Take the band gap of La₂CaB₁₀O₁₉ to be around 8.3 eV. CeCo₁₂B₆ is a metallic conductor, and has no band gap. MgAlB₄ has a band gap of 0 eV. It is a metal. For Co₃B, the band gap is zero.